{"formula": "PbFe12O19 (P63/mmc, magnetoplumbite, along c, 298 K)", "source": "experimental", "unit cell": "c = 23.02 Å"}
{"formula": "ZnO (P63mc, wurtzite, 298 K)", "source": "experimental", "unit cell": "a = 3.254 Å, c = 5.22 Å"}
{"formula": "LuFeZnO4 (R-3m, (1,1)-type)", "source": "experimental", "unit cell": "a = 3.416 Å"}
{"formula": "PbPr3C (Pm-3m, cubic antiperovskite)", "source": "experimental", "unit cell": "a = 5.07 Å"}